{"formula": "Li2Si2O5 (α, average, non-bridging O, for Si-O)", "source": "experimental", "bond length [Å]": 1.56}
{"formula": "KBaFe2(PO4)3 (P213, powder, langbeinite type, P-O(3), for P-O, 4.2 K)", "source": "experimental", "bond length [Å]": 1.51}
{"formula": "SnCl4(SeOCl2)2 (one of two inequivalent bonds, for Se-Cl)", "source": "experimental", "bond length [Å]": 2.132}
{"formula": "Bi2STe2 (hR5, for Bi-Te)", "source": "experimental", "bond length [Å]": 3.13}